Laboratory data

When BaTiO3 (tetragonal, single-domain) is measured, the piezoelectric coefficient d33 is 90 pC/N. When Sr2Na0.9K0.1Nb5O15 (ceramic, tungsten bronze, textured 86%, RTGG) is measured, the piezoelectric coefficient d33 is 82 pC/N. Researchers measured Ba0.91Bi0.045K0.045TiO3 (ceramic, perovskite) and found that its piezoelectric coefficient d33 is 20 pC/N. When Na0.46Bi0.46Ba0.08TiO3 (ceramic, 298 K) is measured, the piezoelectric coefficient d33 is 122 pC/N. When Na0.5Bi0.5TiO3 (ceramic, poled ceramic, 298 K) is measured, the piezoelectric coefficient d33 is 81 pC/N. When K0.25Na0.75NbO3 (orthorhombic, pseudocubic direction, poled multidomain crystal, along [100], 298 K) is measured, the piezoelectric coefficient d33 is 145 pC/N. When BaTiO3 (ceramic, poled commercial ceramic) is measured, the piezoelectric coefficient d33 is 190 pC/N. When Bi0.36Pb0.64Sc0.36Ti0.6144Fe0.0256O3 (ceramic, doped with 1 mol% Mn) is measured, the piezoelectric coefficient d33 is 135 pC/N. When Pb(Mg0.23Nb0.46Ti0.31)O3 (ceramic, doped with 2.5% Sm) is measured, the piezoelectric coefficient d33 is 1250 pC/N. Researchers measured (BiFeO3)0.71(BaTiO3)0.29 (ceramic, with 1.0% MnO2 added) and found that its piezoelectric coefficient d33 is 140 pC/N. Researchers measured Pb0.92La0.08(Zr0.6Ti0.4)0.98O3 (ceramic, microwave sintered at 1150 C, 1.2 um grains) and found that its piezoelectric coefficient d33 is 574 pC/N. Researchers measured K0.47Na0.53NbO3 ([001]C-poled, high-field strain slope) and found that its piezoelectric coefficient d33 is 401 pC/N. When Pb0.93La0.07(Zr0.6Ti0.4)0.9825O3 (perovskite) is measured, the piezoelectric coefficient d33 is 710 pC/N. When BaTiO3 (ceramic, poled, parallel to polarization) is measured, the piezoelectric coefficient d33 is 130 pC/N. When Bi0.5Na0.5TiO3 (ceramic, 298 K) is measured, the piezoelectric coefficient d33 is 57 pC/N. When K0.5Na0.5NbO3 (ceramic, orthorhombic perovskite, poled at 4-5 kV/mm, 180-200 C, 298 K) is measured, the piezoelectric coefficient d33 is 105 pC/N. Researchers measured PbIn0.12Mg0.14Nb0.4Ti0.34O3 (ceramic, doped with 2 mol% Mn) and found that its piezoelectric coefficient d33 is 347 pC/N. Researchers measured Pb(Zn0.3333Nb0.6667)O3 (rhombohedral, poled along the measured direction, along [001]) and found that its piezoelectric coefficient d33 is 1100 pC/N. Researchers measured BaBi4Ti4O15 and found that its piezoelectric coefficient d33 is 24 pC/N. Researchers measured BaTiO3 (ceramic) and found that its piezoelectric coefficient d33 is 419 pC/N. Researchers measured Bi0.475Na0.475Ba0.05TiO3 (poled along <001>, along [001]) and found that its piezoelectric coefficient d33 is 280 pC/N. When AgGaGeS4 (effective coefficient, 352 K) is measured, the piezoelectric coefficient d33 is 12.4 pC/N. When GaN is measured, the piezoelectric coefficient d33 is 3.1 pC/N. When La2Ti2O7 (ceramic, perovskite-layered, textured 79%, spark plasma sintered) is measured, the piezoelectric coefficient d33 is 2.6 pC/N.